Laboratory data

In the laboratory, ZnO (polycrystal, density 5500 kg/m3, read from graph, 298 K) shows a Young's modulus of 114 GPa.